## AgF2 (predominantly antiferromagnetic, below -110 C)
Measured results
magnetic order: antiferromagnetic

## Cs3C60 (A15, Mott insulator at ambient pressure)
Measured results
magnetic order: antiferromagnetic

## Dy (hexagonal)
Measured results
magnetic order: ferromagnetic

## Dy (at low temperatures)
Measured results
magnetic order: ferromagnetic

## Rb0.88Mn(Fe(CN)6)0.96(H2O)0.6 (LT phase)
Measured results
magnetic order: ferromagnetic

## BaMnF4 (spins along b, slightly canted)
Measured results
magnetic order: antiferromagnetic

## NiO (rock-salt, type II)
Measured results
magnetic order: antiferromagnetic

## Li0.8Cr0.8Ni0.4O2 (R-3m, polycrystal, α-NaFeO2 type)
Measured results
magnetic order: antiferromagnetic

## ScFe4Al8 (coexisting with spin-glass state)
Measured results
magnetic order: antiferromagnetic

## NdBa2Cu3O6.3 (Nd moments, non-superconducting sample)
Measured results
magnetic order: antiferromagnetic

## Eu4P2S
Measured results
magnetic order: ferromagnetic

## FeF2 (P42/mnm, rutile, spins along c, no canting)
Measured results
magnetic order: antiferromagnetic

## Fe2O3 (γ, defect inverse spinel)
Measured results
magnetic order: ferrimagnetic

## MnAs0.7Sb0.3 (P63/mmc, NiAs type)
Measured results
magnetic order: ferromagnetic

## CeRh2Sn2
Measured results
magnetic order: antiferromagnetic

## Ge0.99Mn0.01Te
Measured results
magnetic order: ferromagnetic